Measured properties

[experimental] Sb (293 K): transverse speed of sound = 1.73 km/s
[experimental] Cu3SbSe4 (298 K): transverse speed of sound = 1.8 km/s
[experimental] Ni (polycrystal, fcc): transverse speed of sound = 3.017 km/s
[experimental] BN (F-43m, cubic, along [100]): transverse speed of sound = 11.8 km/s
[experimental] InSb (along [100], 293 K): transverse speed of sound = 2.29 km/s
[experimental] NaBr (polarised along [1-10], along [110], 293 K): transverse speed of sound = 2.13 km/s
[experimental] Na0.84Ca0.16Al1.16Si2.84O8 (plagioclase, displacement along [001], along [100]): transverse speed of sound = 2.95 km/s
[experimental] Al5.1Li3Cu (icosahedral quasicrystal, along fivefold axis, 298 K): transverse speed of sound = 3.7 km/s